CoO (bulk, for Co) | measured | ordered moment 3.8 μB
YBa2Cu3O6.1 (for Cu) | measured | ordered moment 0.55 μB
BiMnO3 (ceramic, monoclinic perovskite, for Mn, along [010]) | measured | ordered moment 3.2 μB
FePd3 (Pm-3m, Cu3Au type, for Pd) | measured | ordered moment 0.34 μB
Pr2Fe14B (P42/mnm, 4e site, for Fe, 77 K) | measured | ordered moment 1.7 μB
TmCrO3 (Pnma, for Cr, 4.2 K) | measured | ordered moment 2.58 μB
Fe2TeO6 (P42/mnm, for Fe, 4.2 K) | measured | ordered moment 4.19 μB
CeOs2Al10 (for Ce) | measured | ordered moment 0.3 μB
MnNi (for Mn) | measured | ordered moment 3.8 μB
Tb2O2S (P-3m1, for Tb, 1.5 K) | measured | ordered moment 8.36 μB
Mn3Ge (P63/mmc, D0_19, composition Mn3.4Ge, for Mn, 77 K) | measured | ordered moment 2.4 μB
Ce(Ru0.35Rh0.65)2Si2 (for Ce) | measured | ordered moment 0.65 μB
Er6Mn23 (Fm-3m, powder, Th6Mn23 type, for Er, 100 K) | measured | ordered moment 1.35 μB
UAs (Fm-3m, NaCl type, extrapolated to 0 K, for U) | measured | ordered moment 2.24 μB
Pr2Fe14B (8j1 site, for Fe, 77 K) | measured | ordered moment 3.3 μB
NiS2 (composite of two coexisting orderings, below weak-ferromagnetic Curie point, non-unique structure model, for Ni) | measured | ordered moment 1.17 μB
MnS (β, zinc blende, for Mn) | measured | ordered moment 5 μB
NpSb (NaCl type, for Np) | measured | ordered moment 2.5 μB
MgFe2O4 (spinel, Fe3+ on tetrahedral A site, 14 mol% Mg on A sites, for Fe) | measured | ordered moment 3.89 μB
Y2Fe14BN0.317 (P42/mnm, 4e site, for Fe, 300 K) | measured | ordered moment 1.15 μB
CoUO4 (orthorhombic, for Co) | measured | ordered moment 4.2 μB
Nd0.5Sr0.5MnO3 (Mn4+ site, charge-ordered state, for Mn) | measured | ordered moment 2.8 μB
CrPO4 (β, CrVO4 type, for Cr) | measured | ordered moment 2.5 μB
CaFe2O4 (Pnma, for Fe, 4.2 K) | measured | ordered moment 4 μB